[measured] ZrO2: Young's modulus = 167 GPa
[measured] SiO2 (amorphous, fused silica, glass filament, before compaction): Young's modulus = 73 GPa
[measured] SiO2 (amorphous, fused silica, fiber, 99.7 wt% SiO2): Young's modulus = 69 GPa
[measured] Si3N4 (ceramic): Young's modulus = 340 GPa